Lead carbonate (PbCO3) has a band gap of around 4.4 eV.

TaON (P21/c) is a semiconductor whose band gap is around 2.4 eV.